Reported measurements

Task: give the experimental result for WN.
Answer: Young's modulus 390 GPa

Task: give the experimental result for C (amorphous, film, amorphous carbon (DLC), filtered cathodic arc, 100 nm film on Si, 0.2 mN load).
Answer: Young's modulus 280 GPa

Q: What Young's modulus has been measured for Fe (rounded value)?
A: 200 GPa.

Task: give the experimental result for MoSi2 (ceramic, sintered, 0-10% porosity).
Answer: Young's modulus 407 GPa

Q: What Young's modulus has been measured for Cu (Poisson's ratio taken as 0.33, along [110])?
A: 120 GPa.

Q: What Young's modulus has been measured for Cu (approximate)?
A: 121 GPa.

Task: give the experimental result for Mo2B5 (R-3m, Mo2B5 type).
Answer: Young's modulus 672 GPa

Task: give the experimental result for BeO.
Answer: Young's modulus 373 GPa

Q: What Young's modulus has been measured for Ti (commercial purity)?
A: 112 GPa.

Q: What Young's modulus has been measured for Zr (P63/mmc, hcp)?
A: 94 GPa.

Task: give the experimental result for NiTi (austenite, shape-memory alloy, nominally equiatomic).
Answer: Young's modulus 53.5 GPa

Q: What Young's modulus has been measured for BeO (ceramic, sintered body, density not fully theoretical, 293 K)?
A: 294.2 GPa.

Task: give the experimental result for Al (Fm-3m, polycrystal, fcc, 298 K).
Answer: Young's modulus 71 GPa

Q: What Young's modulus has been measured for Tl (hcp)?
A: 8.27 GPa.

Task: give the experimental result for W (isotropic average from single-crystal elastic constants, 297 K).
Answer: Young's modulus 409.8 GPa

Q: What Young's modulus has been measured for HfN (ceramic, 5% porosity, 298 K)?
A: 420 GPa.

Task: give the experimental result for SiC (ceramic, densified with 1.65 wt% Al at 2200 C, mixed 4H/6H/15R polytypes, 298 K).
Answer: Young's modulus 428 GPa

Q: What Young's modulus has been measured for Mo?
A: 330 GPa.

Q: What Young's modulus has been measured for Si3N4 (amorphous, film, LPCVD at 850 °C, after 1050 °C anneal)?
A: 320 GPa.

Task: give the experimental result for W (along [111]).
Answer: Young's modulus 384.6 GPa

Q: What Young's modulus has been measured for TiN (film, film on gas-nitrided AISI 4140 steel; EDS shows C and O impurities, 298 K)?
A: 350 GPa.

Q: What Young's modulus has been measured for SiC (cubic, whisker, along its axis)?
A: 580 GPa.

Q: What Young's modulus has been measured for Bi2Sr2Ca2Cu3O10 (ceramic, Bi2223, rods, extrapolated to zero porosity)?
A: 127 GPa.

Task: give the experimental result for Cu (polycrystal, coarse-grained, 298 K).
Answer: Young's modulus 130 GPa